Ni3B2O6 by measurement -> Néel temperature 49 K
Cu3(CO3)2(OH)2 (azurite) by measurement -> Néel temperature 1.9 K
Cr0.997Ru0.003 by measurement -> Néel temperature 385 K
Sr2.5Ca11.5Cu24O41 by measurement -> Néel temperature 2.1 K
YBa2Cu2.7Fe0.3O6.67 (powder) by measurement -> Néel temperature 295 K
GdAg by measurement -> Néel temperature 138 K
La2CuO4 (approximate, near-ideal composition) by measurement -> Néel temperature 300 K
Dy (hexagonal, helical to paramagnetic) by measurement -> Néel temperature 179 K
TbB2C2 (tetragonal) by measurement -> Néel temperature 21.7 K
NpSb (Fm-3m, NaCl type) by measurement -> Néel temperature 199 K
Fe0.07Cr1.93O3 by measurement -> Néel temperature 289 K
Rb2MnCl4 (I4/mmm, K2NiF4 type) by measurement -> Néel temperature 57 K